Laboratory data

compound	piezoelectric coefficient d32 (measured) [pC/N]
LiGaO2 (mm2)	-3.8